In the laboratory, Fe0.208Ni0.792 (polycrystal, 80 wt% Ni) shows a saturation magnetostriction of 2 10⁻⁶. In the laboratory, Fe (approximate value) shows a saturation magnetostriction of -7 10⁻⁶. According to lab measurements, Co0.35Fe0.65 (approximate composition, typical value, along [111]) has a saturation magnetostriction of 20 10⁻⁶. According to lab measurements, Y3Fe5O12 (polycrystal) has a saturation magnetostriction of -2 10⁻⁶. In the laboratory, Ni1.1Fe1.9O4 (polycrystal, non-oriented polycrystal, 298 K) shows a saturation magnetostriction of -26 10⁻⁶. In the laboratory, Fe0.81Ga0.19 (polycrystal, A2, directionally grown rod, 10 mm/h, along rod axis, strong <001> texture, no prestress) shows a saturation magnetostriction of 128 10⁻⁶. In the laboratory, Fe78Si10B12 (amorphous) shows a saturation magnetostriction of 30 10⁻⁶. According to lab measurements, Fe0.95Si0.05 (along [100], 298 K) has a saturation magnetostriction of 27 10⁻⁶. According to lab measurements, NiFe2O4 (Fd-3m, spinel, along [111], 298 K) has a saturation magnetostriction of -22 10⁻⁶. According to lab measurements, Co0.8Fe2.2O4 (cubic, along [100]) has a saturation magnetostriction of -590 10⁻⁶. In the laboratory, Co0.740Fe0.260 (polycrystal, in a field of 112 kA/m) shows a saturation magnetostriction of 114 10⁻⁶. According to lab measurements, Fe77Cr6B17 (amorphous, melt-spun metallic glass, 298 K) has a saturation magnetostriction of 7 10⁻⁶.